Values from experiment

Task: give the experimental result for Hf (for Hf-Hf).
Answer: bond length 3.14 Å

Q: What bond length has been measured for CaSiN2 (Pbca, orthorhombic Pbca, shortest Ca-N distance, Ca(1)-N(1), for Ca-N)?
A: 2.406 Å.

Q: What bond length has been measured for Na0.21Nb6Cl10.5O3 (mean within Nb6 cluster, for Nb-Nb)?
A: 2.961 Å.

Task: give the experimental result for Ca3(PO4)2 (average over E3 tetrahedron, for P-O).
Answer: bond length 1.536 Å

Q: What bond length has been measured for Fe2Mo3O8 (P63mc, kamiokite, within triangular Mo clusters, for Mo-Mo)?
A: 2.5326 Å.

Task: give the experimental result for ZrI4 (β, shortest (terminal) of three M-X distances in the MX6 octahedron, for Zr-I).
Answer: bond length 2.694 Å

Task: give the experimental result for P3N3Cl6 (Pnma, cyclic trimer, orthorhombic, molecular crystal, for P-Cl).
Answer: bond length 1.993 Å

Task: give the experimental result for SiO2 (coesite, tetrahedral metal coordination, for Si-O).
Answer: bond length 1.613 Å

Q: What bond length has been measured for BaZrO3 (Pm-3m, cubic perovskite, for Zr-O)?
A: 2.1 Å.

Q: What bond length has been measured for TiN (Fm-3m, rocksalt, for Ti-N)?
A: 2.123 Å.

Task: give the experimental result for KN2H3BH3 (P21, for B-N, 298 K).
Answer: bond length 1.541 Å

Task: give the experimental result for GeAs2 (for As-As).
Answer: bond length 2.5 Å

Q: What bond length has been measured for Al2NiO4 (Fd-3m, spinel, for Ni-O)?
A: 1.95 Å.

Q: What bond length has been measured for Xe (Fm-3m, fcc, low temperature, for Xe-Xe)?
A: 4.34 Å.

Task: give the experimental result for CrO2 (P42/mnm, rutile, four equatorial bonds of octahedron, for Cr-O).
Answer: bond length 1.92 Å

Q: What bond length has been measured for Nb3Cl5O2 (Pmmn, within Nb3 cluster, Cl-bridged edge, for Nb-Nb)?
A: 2.847 Å.

Task: give the experimental result for Mn (β (A13), for Mn-Mn).
Answer: bond length 2.36 Å

Q: What bond length has been measured for ZrSO (average, coordination number 3, for Zr-O)?
A: 2.13 Å.

Task: give the experimental result for As4S4 (P21/c, pararealgar, shortest intramolecular, for As-S).
Answer: bond length 2.19 Å

Q: What bond length has been measured for Ca0.882Er0.118S1.059 (Fm-3m, powder, NaCl type, mean cation-S distance, cation vacancies, prepared at 1200 C, for (Ca,Er)-S)?
A: 2.838 Å.

Task: give the experimental result for Na2Mn3Cl8 (R-3m, powder, shorter of two Mn-Cl distances, for Mn-Cl, 300 K).
Answer: bond length 2.565 Å

Task: give the experimental result for CaBe2N2 (shorter of two in-layer distances, for Be-N).
Answer: bond length 1.632 Å

Q: What bond length has been measured for NiBr2(H2O)2 (monoclinic, for Ni-O)?
A: 2 Å.

Q: What bond length has been measured for Au (fcc, derived from measured lattice constant, for Au-Au, 298 K)?
A: 2.884 Å.